Measured properties

compound	standard entropy (lab-measured) [cal/(mol K)]
CaSO4 (anhydrite, insoluble form, 298 K)	25.5
Sb2O3 (valentinite, orthorhombic, 298 K)	29.4